composition	unit cell (lab-measured)
Ca2La8Si6O26 (apatite)	a = 9.63 Å, c = 7.12 Å
Tm (P63/mmc, hcp)	a = 3.538 Å, c = 5.555 Å
Rh2FeSn (tetragonally distorted Heusler, larger Heusler-type cell)	a = 5.85 Å, c = 6.903 Å
KCoFeF6 (tetragonal tungsten bronze type)	a = 12.505 Å, c = 3.92 Å
Mo2B5 (hexagonal)	c = 20.937 Å
CaPd3O4 (Pm-3n, powder, NaxPt3O4 type)	a = 5.747 Å
Ni1.7Ge (P63/mmc, NiAs type)	a = 3.84 Å, c = 4.99 Å
Nd(Co0.67Fe0.33)9Si2 (I41/amd, polycrystal, BaCd11-derived tetragonal, along a)	a = 9.885 Å
K2Ca4Al2Be4Si24O60(H2O) (milarite)	a = 10.45 Å, c = 13.88 Å
(LaS)1.20CrS2 (LaS (Q) subcell of misfit layer compound)	a = 5.936 Å, b = 5.752 Å, c = 11.04 Å
Mg3Mn3B2O10 (orthopinakiolite)	a = 18.45 Å, b = 12.7 Å, c = 6.07 Å
ZrMo2 (Fd-3m, MgCu2 type (C15))	a = 7.587 Å
CuN3 (tetragonal)	a = 8.65 Å, c = 5.59 Å
Sr1.03Ga10.81Mg0.58Zr0.58O18.99 (hexagallate)	a = 5.822 Å
MnCl2 (R-3m, CdCl2 type)	c = 17.47 Å
PdF4 (powder, orthorhombic)	a = 9.339 Å, b = 9.24 Å, c = 5.828 Å
VNCl4 (triclinic)	a = 7.64 Å, b = 7.14 Å, c = 5.91 Å
Yb(PO3)3 (triclinic)	a = 8.361 Å, b = 7.508 Å, c = 6.237 Å
MgC2 (tetragonal)	a = 5.55 Å, c = 5.03 Å
Ce5NiGe2 (P4/ncc, Ce5NiGe2 type)	a = 11.76 Å, c = 6.429 Å
Tb0.8Zr0.2Al3 (Pm-3m, AuCu3 type)	a = 4.203 Å
BiCrO3 (triclinic perovskite type)	a = 3.9 Å, b = 3.87 Å, c = 3.9 Å
BaNb2O6 (monoclinic)	a = 3.952 Å, b = 6.049 Å, c = 10.434 Å
Ho2Ni15B9 (298 K)	a = 16.001 Å, b = 11.656 Å, c = 11.323 Å